Values from experiment

According to lab measurements, Cd0.2Zn0.8Te (main mode of mixed crystal, 293 K) has a zone-centre LO phonon of 201 cm⁻¹.

According to lab measurements, AlN (P63mc, wurtzite, A1, 298 K) has a zone-centre LO phonon of 891 cm⁻¹.